Values from experiment

As measured, Ni0.943W0.057 (polycrystal, 293 K) is found to have a density of 9.55 g/cm³.